As measured, NpOs2 (Fd-3m, cubic Laves phase (MgCu2 type), modified Curie-Weiss fit, bare value before renormalisation, for Np) is found to have an effective paramagnetic moment of 2.37 μB.

As measured, K3Fe(CN)6 (low-spin Fe3+, for Fe, 300 K) is found to have an effective paramagnetic moment of 2.4 μB.

As measured, Ce0.9Co4Sb10.2Sn1.8 (Im-3, filled skutterudite, for Ce) is found to have an effective paramagnetic moment of 2.28 μB.

As measured, Pt0.99939Co0.00061 (dilute Co impurity, Curie-Weiss fit after subtracting Pt host, for Co, 1.5 to 50 K) is found to have an effective paramagnetic moment of 5.7 μB.

Tm2(SO4)3(H2O)8 (from room-temperature susceptibility, Curie law without Weiss constant, for Tm, 298 K) was studied experimentally, and its effective paramagnetic moment equals 7.2 μB.

As measured, KO2 (per O2 superoxide ion, not per O atom, for O) is found to have an effective paramagnetic moment of 2.04 μB.

Cr(NH3)6Cl2 (for Cr, 90 K) was studied experimentally, and its effective paramagnetic moment equals 4.78 μB.

Cr(NH3)6Cl3 (for Cr) was studied experimentally, and its effective paramagnetic moment equals 3.85 μB.

As measured, CrCl3 (hexagonal, for Cr) is found to have an effective paramagnetic moment of 3.69 μB.

CeNi5 (for Ce) was studied experimentally, and its effective paramagnetic moment equals 2.65 μB.

As measured, RbFeCl3 (fit above 80 K, for Fe) is found to have an effective paramagnetic moment of 5.52 μB.

CoI2 (for Co) was studied experimentally, and its effective paramagnetic moment equals 5.03 μB.

PrPd3S4 (Pm-3n, NaPt3O4 type, for Pr) was studied experimentally, and its effective paramagnetic moment equals 3.66 μB.

As measured, Co (for Co) is found to have an effective paramagnetic moment of 3.13 μB.

As measured, YbNi (for Yb) is found to have an effective paramagnetic moment of 4.5 μB.

Au0.966Co0.034 (for Co) was studied experimentally, and its effective paramagnetic moment equals 4.28 μB.